Laboratory data

Measurements on KC8 (from in-plane resistivity, approximate Bloch-Gruneisen behaviour, in the basal plane, resistivity) yield a Debye temperature of 378 K.

By experiment, one obtains for Ce (elastic) a Debye temperature of 135 K.